Laboratory data

Zr (α, 293 K) by measurement -> linear thermal expansion coefficient 5.7 10⁻⁶/K
Ti3AlCN (312 MAX phase, along c) by measurement -> linear thermal expansion coefficient 11 10⁻⁶/K
Ge (500 K) by measurement -> linear thermal expansion coefficient 6.5 10⁻⁶/K
Ti3GeC2 (along a) by measurement -> linear thermal expansion coefficient 8.1 10⁻⁶/K
Sn (white, along c, 100 K) by measurement -> linear thermal expansion coefficient 26 10⁻⁶/K
Cr (473 to 673 K) by measurement -> linear thermal expansion coefficient 8.4 10⁻⁶/K
Ni0.51Ti0.49 (polycrystal, martensite) by measurement -> linear thermal expansion coefficient 6 10⁻⁶/K
Cu0.706Zn0.294 (polycrystal, rolled and annealed, 70/30 brass by weight, 293 to 373 K) by measurement -> linear thermal expansion coefficient 18 10⁻⁶/K
Al2O3 (ceramic, mean, 273 to 1273 K) by measurement -> linear thermal expansion coefficient 8.8 10⁻⁶/K
Al2O3 (substrate, approximate) by measurement -> linear thermal expansion coefficient 8.7 10⁻⁶/K
LiCl (Fm-3m, rocksalt, 293 K) by measurement -> linear thermal expansion coefficient 44 10⁻⁶/K
Pt (273 to 373 K) by measurement -> linear thermal expansion coefficient 8.9 10⁻⁶/K
BeO (ceramic, 99% BeO, 298 to 423 K) by measurement -> linear thermal expansion coefficient 4.6 10⁻⁶/K
SiO2 (α-quartz, along a) by measurement -> linear thermal expansion coefficient 14 10⁻⁶/K
WC (295 to 673 K) by measurement -> linear thermal expansion coefficient 3.8 10⁻⁶/K
Al2O3 (ceramic, 99 wt% Al2O3 ceramic, 298 to 573 K) by measurement -> linear thermal expansion coefficient 6.8 10⁻⁶/K
Ti (>99% purity) by measurement -> linear thermal expansion coefficient 9 10⁻⁶/K
Ti (373 to 1073 K) by measurement -> linear thermal expansion coefficient 8.8 10⁻⁶/K
ZrN (cubic, 866 to 1700 K) by measurement -> linear thermal expansion coefficient 7.7 10⁻⁶/K
Pt by measurement -> linear thermal expansion coefficient 8.7 10⁻⁶/K
Pd17Se15 (cubic, Rh17S15 type, sample described as Pd9Se8, 293 to 898 K) by measurement -> linear thermal expansion coefficient 9.8 10⁻⁶/K
Y2O3 (cubic, 273 to 1673 K) by measurement -> linear thermal expansion coefficient 8.2 10⁻⁶/K
Al2O3 (in the basal plane, 1200 K) by measurement -> linear thermal expansion coefficient 8 10⁻⁶/K
U (500 K) by measurement -> linear thermal expansion coefficient 17 10⁻⁶/K